{"formula": "CuFeO2 (R-3m, polycrystal, delafossite)", "source": "lab-measured", "magnetic order": "antiferromagnetic"}
{"formula": "FeBr2 (P-3m1, CdI2 type, metamagnetic)", "source": "lab-measured", "magnetic order": "antiferromagnetic"}